| compound | activation energy of diffusion [meV], experimental |
|---|---|
| LaNi5.2H6 (β, for H, 220 to 310 K) | 265 |
| LaNi5H6 (β, for H, 248 to 318 K) | 242 |
| LaNi5H7 (from proton NMR jump rates, T1rho above minimum, for H) | 370 |
| LaCu5H1.5 (for H) | 436 |